NiS2 (for Ni, 4 to 440 K) by measurement -> effective paramagnetic moment 3.1 μB